Values from experiment

| formula | temperature slope of the gap [meV/K], lab-measured |
|---|---|
| BiSI (Pnma, SbSI type) | -0.7 |
| Mg2Ge (Fm-3m, antifluorite, indirect gap, infrared absorption, 85 to 370 K) | -0.65 |
| SbSBr (approximate, light absorption) | -0.9 |
| In2O3 (Ia-3, cubic bixbyite, 573 to 1573 K) | -1.34 |
| InP (direct gap E0, linear region above about 150 K, slope calculated from measured gaps, photoreflectance) | -0.4 |
| CuGaS2 (I-42d, A transition, below 110 K, modulated phase-shift-difference) | -0.15 |
| CuInSe2 (absorption, 150 to 300 K) | -0.14 |
| GaAs (photoconduction spectral response) | -0.4 |
| ZnO | -0.3 |
| PbSe (Fm-3m, rock-salt) | 0.45 |
| SnTe (8e+20 carriers per cm³, p-type, degenerate, tunnelling) | -0.2 |
| Ag2O (Pn-3m) | -2 |
| BiSeI (Pnma, SbSI type) | -0.65 |